Values from experiment

LiGaO2 (orthorhombic, along [-120]) by measurement -> linear thermal expansion coefficient 3.8 10⁻⁶/K